Values from experiment

Measurements on Mn (α, elastic, 298 K) yield a Debye temperature of 473 K.

By experiment, one obtains for Ga (low-temperature limit, calorimetric) a Debye temperature of 324 K.

Measurements on Rb (from specific heat at T near half the Debye temperature, calorimetric) yield a Debye temperature of 60 K.

By experiment, one obtains for Te (near 0 K, from T^3 law, calorimetric) a Debye temperature of 153 K.

By experiment, one obtains for KBr (at T about half the Debye temperature, calorimetric) a Debye temperature of 180 K.

Measurements on Al (room temperature fit, calorimetric, 298 K) yield a Debye temperature of 390 K.

By experiment, one obtains for Ti (low temperature, calorimetric) a Debye temperature of 430 K.

By experiment, one obtains for Y2O2SO4 (powder, common value for Y, La, Eu compounds, ±50 K, calorimetric) a Debye temperature of 360 K.

By experiment, one obtains for Zn (effective value at T, above true T^3 region, calorimetric, 15 K) a Debye temperature of 205 K.

Measurements on As2O3 (for T near half the Debye temperature, calorimetric) yield a Debye temperature of 140 K.

By experiment, one obtains for Ti0.5Pd0.36Fe0.14 (martensite, calorimetric) a Debye temperature of 262 K.

Measurements on Pb (from sound speed and density at standard temperature and pressure, elastic) yield a Debye temperature of 88 K.

By experiment, one obtains for Co (from data between one third of the Debye temperature and the Debye temperature, resistivity) a Debye temperature of 401 K.

Measurements on Mg5Ga2 (polycrystal, orthorhombic, resistivity) yield a Debye temperature of 200 K.

Measurements on Pr (hexagonal) yield a Debye temperature of 138 K.

Measurements on Ce (from measurements near half the Debye temperature) yield a Debye temperature of 110 K.

By experiment, one obtains for Zr (calorimetric, 2 to 4 K) a Debye temperature of 270 K.

Measurements on La (limiting value at 0 K; ultrasonic or calorimetric, not stated which) yield a Debye temperature of 154 K.

By experiment, one obtains for KCl (elastic, 298 K) a Debye temperature of 226 K.

By experiment, one obtains for KBr (Debye fit near T = 0.3 theta, calorimetric) a Debye temperature of 180 K.

Measurements on Sb (low temperature limit) yield a Debye temperature of 211 K.

Measurements on Mg0.4Fe1.6SiO4 (α (olivine), mean from high-temperature heat capacity, 350-700 K, calorimetric, 350 to 700 K) yield a Debye temperature of 720 K.

By experiment, one obtains for FeSi2.3 (calorimetric) a Debye temperature of 533 K.

By experiment, one obtains for Tb (for T near half the Debye temperature, calorimetric) a Debye temperature of 175 K.